Reported measurements

Sm (hexagonal) | experimental | density 7536 kg/m³
Pr2W2O9 (P21/c) | experimental | density 7690 kg/m³
Mg6Al2O9(H2O)13 (R-3m, meixnerite) | experimental | density 1900 kg/m³
Fe | experimental | density 7830 kg/m³